formula & method & magnetic order \\
\hline
FeCr2O4 (chromite) & experiment & ferrimagnetic \\
LaMn3V4O12 & experiment & antiferromagnetic \\
Fe0.46Zn0.54F2 (zero applied field) & experiment & antiferromagnetic \\
NdFe12B6 (metastable phase) & experiment & ferromagnetic \\
Ce5Si3 (I4/mcm, Cr5B3 type) & experiment & antiferromagnetic \\
TbMo6S8 (R-3, powder, Chevrel phase, rhombohedral) & experiment & antiferromagnetic \\
CrPS4 (A-type) & experiment & antiferromagnetic \\
Co0.8Cr0.2 (P63/mmc, hcp) & experiment & ferromagnetic \\